As measured, Be (from cV/beta extrapolated to 0 K) is found to have a Grüneisen parameter of 1.18.
Au was studied experimentally, and its Grüneisen parameter equals 3.05.